Values from experiment

Q: What piezoelectric coefficient d32 has been measured for LiGaO2 (orthorhombic)?
A: -4.7 pC/N.

Task: give the experimental result for BaTiO3 (tetragonal, 298 K).
Answer: piezoelectric coefficient d32 -34.7 pC/N

Q: What piezoelectric coefficient d32 has been measured for NaNO2 (sign convention uncertain)?
A: -2.8 pC/N.